Reported measurements

formula, source, optical gap [eV]
"V2O5 (film, orthorhombic, direct forbidden fit, pulsed laser deposited at 220 °C, traces of lower vanadium oxides, transmission Tauc plot)", measured, 2.5
"BaTiO3 (direct transition assumed, UV-vis Tauc plot)", measured, 3.3
"SiC (8H, excitonic gap)", measured, 2.9
"ZnO (P63mc, film, wurtzite, direct, nanorod film, UV-visible absorption)", measured, 3.2
"CdS (film, cadmium nitrate bath, high ammonium nitrate concentration, chemical bath deposition)", measured, 2.2
"C70 (fullerene, absorption edge at zero pressure, optical absorption)", measured, 1.8
"CdS (film, chemical bath deposited, pH 10, vacuum annealed)", measured, 2.5
"InAs (approximate value, 298 K)", measured, 0.3
"C (amorphous, film, 2000 eV C+ implanted, fluence 5e17, 0.02 H per C, from eps_i^0.5 plot, lower than usual Tauc gap, ellipsometry)", measured, 0.5
"(In0.36Ga0.64)2O3 (film, direct, sputtered film, ellipsometry)", measured, 4.0
"CuI (film, direct, spray-deposited film 98 nm thick, optical transmittance)", measured, 2.7
"V2O5 (light polarised E||b, along b)", measured, 2.2
"CdGeAs2 (I-42d, chalcopyrite, direct, absorption, 115 K)", measured, 0.6
"Si (amorphous, film, hydrogenated a-Si:H, undoped, glow-discharge, light-soaked, photoconductivity spectroscopy, 298 K)", measured, 1.7
"LiNbO3 (R3c, ferroelectric, direct, optical absorption)", measured, 3.8
"Si (amorphous, film, unhydrogenated)", measured, 1.4
"Ge0.07GaN (film, 5.5e+19 carriers per cm³, wurtzite, direct, n-type, nominal composition, sputtered at 150 W, polycrystalline, UV-Vis Tauc plot)", measured, 3.0
"CF (fluorographene, sheets dispersed in acetone, band-to-band emission peak, photoluminescence, 298 K)", measured, 3.8
"BiOI (powder, plate-like particles with exposed (010) facets, UV-vis diffuse reflectance)", measured, 1.9
"CdS (hexagonal, lowest excitonic transition at E0 edge, electrolyte electroreflectance)", measured, 2.5
Sb2S3 (optical absorption edge), measured, 1.7
"BiI3 (R-3, film, R-3 rhombohedral, thermally evaporated, unchanged by annealing up to 150 C, Tauc plot of transmittance)", measured, 1.7
"Te (absorption edge, E perpendicular to c, optical transmission, in the basal plane)", measured, 0.3
"GdN (film, direct, majority spin, ferromagnetic phase, optical transmittance, 6 K)", measured, 0.9
"CuInSe2 (film, direct, polycrystalline flash-evaporated film)", measured, 1.0
"In2O3 (film, cubic, direct; spray pyrolysis on glass at 500 °C, 0.04 mol/l In solution, Tauc plot, 298 K)", measured, 3.2
"Si (mostly optical gaps, may exceed electronic gap)", measured, 1.1
"(Ga0.57In0.43)2O3 (film, β (monoclinic), approximate value, PLD film)", measured, 4.1
"GaAs (F-43m, zincblende, 300 K)", measured, 1.4
"NdVO4 (I41/amd, zircon, direct, from Urbach-edge fit, optical absorption, 298 K)", measured, 3.7
"LiNbO3 (film, direct allowed, RF sputtered at 550 C, thermally annealed, optical absorption)", measured, 4.4
"GaAs (amorphous, film, stoichiometric, annealed up to 280 C)", measured, 1.2